Laboratory data

Q: What cohesive energy has been measured for Yb (heat of atomization at 298 K, 298 K)?
A: 40 kcal/mol.

Task: give the experimental result for Mo.
Answer: cohesive energy 155.5 kcal/mol

Q: What cohesive energy has been measured for Fe (enthalpy of atomization at 298 K, 298 K)?
A: 99.3 kcal/mol.

Q: What cohesive energy has been measured for Al (enthalpy of formation of gaseous atoms, 298 K)?
A: 77.5 kcal/mol.